| Compound | Band gap (eV) |
|---|---|
| Bi2Te2Se | 0.3 |
| CdSe0.4Te0.6 | 1.4 |